- LiF (cation vacancy motion enthalpy, for Li): vacancy migration energy (experimental) 0.7 eV
- Si (neutral vacancy V0, 220 K): vacancy migration energy (experimental) 0.45 eV
- KCl (anion vacancy motion enthalpy, for Cl): vacancy migration energy (experimental) 1 eV
- Si (higher of two values, depending on vacancy charge state (Fermi level), 80 to 100 K): vacancy migration energy (experimental) 0.33 eV
- FePd (P4/mmm, L1_0, average over both species, ordered paramagnetic phase): vacancy migration energy (experimental) 0.7 eV
- KCl (anion vacancy, migration enthalpy, for Cl): vacancy migration energy (experimental) 1 eV
- MgO (slower-moving vacancy species, sublattice not stated; from loop growth rate above about 900 K): vacancy migration energy (experimental) 2.03 eV
- KBr (for Br, 713 to 953 K): vacancy migration energy (experimental) 0.87 eV
- Ag: vacancy migration energy (experimental) 0.66 eV
- Al (approximate, stage I annealing near room temperature): vacancy migration energy (experimental) 0.58 eV
- RbN3 (for Rb, along c): vacancy migration energy (experimental) 0.8 eV
- MgO (slower-moving vacancy species, Mg or O not specified; from loop growth above about 900 K under 1000 keV electron irradiation): vacancy migration energy (experimental) 2.03 eV
- Na2S (for S, 623 to 1073 K): vacancy migration energy (experimental) 1.17 eV
- Si (neutral vacancy, p-type under reverse bias): vacancy migration energy (experimental) 0.45 eV
- LiF (for Li, 733 to 1113 K): vacancy migration energy (experimental) 0.65 eV
- KCl (for K): vacancy migration energy (experimental) 0.85 eV
- Cd (P63/mmc, hcp, deduced from annealing stage III after irradiation): vacancy migration energy (experimental) 0.38 eV
- TlCl (for Tl, 473 to 603 K): vacancy migration energy (experimental) 0.44 eV
- LiF (anion vacancy motion enthalpy, for F): vacancy migration energy (experimental) 0.7 eV
- V (bcc, for V): vacancy migration energy (experimental) 0.5 eV
- Si (n-type): vacancy migration energy (experimental) 0.18 eV
- NaBr (cation migration, for Na): vacancy migration energy (experimental) 0.8 eV
- KBr (for Br): vacancy migration energy (experimental) 1.08 eV
- Au (effective migration energy, irradiated, 99.9999% pure): vacancy migration energy (experimental) 0.85 eV
- KCl (cation vacancy motion enthalpy, for K): vacancy migration energy (experimental) 0.7 eV
- Pd (Fm-3m, fcc, diffusion activation energy minus positron vacancy formation energy): vacancy migration energy (experimental) 0.91 eV
- W (bcc): vacancy migration energy (experimental) 1.8 eV
- CeO2 (Fm-3m, fluorite, free vacancy, dilute trivalent-doped, deduced indirectly, for O): vacancy migration energy (experimental) 0.61 eV
- Cu0.7Zn0.3 (α, single vacancies, from short-range-order kinetics): vacancy migration energy (experimental) 0.64 eV
- Au (fcc): vacancy migration energy (experimental) 0.83 eV
- Cu (monovacancy): vacancy migration energy (experimental) 0.71 eV
- NaBr (for Na): vacancy migration energy (experimental) 0.8 eV